| compound | density [g/cm³], lab-measured |
|---|---|
| Mg1.86Fe0.14SiO4 (olivine, natural crystal, Fo93) | 3.31 |
| SrCO3 (Pnma, strontianite, specific gravity of mineral) | 3.7 |
| Mg (99.8% purity) | 1.738 |
| Li4MgGe2S7 (monoclinic, calculated from X-ray cell) | 2.446 |
| WC (hexagonal) | 15.8 |
| UO2(NO3)2(H2O)6 (Cmc21) | 2.807 |
| MgO (Fm-3m, rock salt, bulk density, 300 K) | 3.583 |
| Fe3(AsO4)2(H2O)8 (symplesite, specific gravity) | 2.96 |
| CaHPO4(H2O)2 (brushite) | 2.3 |
| LiBO2(H2O)8 (288 K) | 1.38 |
| Li3Pb (Fm-3m, β-Li3Bi type, X-ray density) | 5.06 |
| SiC (293 K) | 3.17 |
| Ge2Sb2Te5 (trigonal, X-ray density) | 6.441 |
| VC (specific gravity) | 5.77 |
| ZnSO4(H2O)7 (orthorhombic, 298 K) | 1.97 |
| K(AlSi3O8) (orthoclase, mineral, listed as specific gravity) | 2.6 |
| Mn2B (tetragonal, theoretical density) | 7.18 |
| ZrO2 (powder, baddeleyite, pigment, specific gravity) | 5.69 |
| FeSiBe (Γ) | 5.13 |
| BaMg(CO3)2 (norsethite, 298 K) | 3.838 |
| BeB6 (tetragonal, theoretical density) | 2.35 |
| Ca2SiO4 (P-3m1, powder, α, 1773 K) | 2.957 |
| BN (fcc) | 3.43 |
| Ca5As3 (P63/mcm, Mn5Si3 type, X-ray density) | 3.42 |